Measurements on Al2O3 (ceramic, commercial substrate ceramic) yield a thermal conductivity of 24 W/(m K).
By experiment, one obtains for MoSi2 (698 K) a thermal conductivity of 31 W/(m K).
Measurements on Al2O3 (1273 K) yield a thermal conductivity of 6.2 W/(m K).
By experiment, one obtains for Fe (298 K) a thermal conductivity of 75 W/(m K).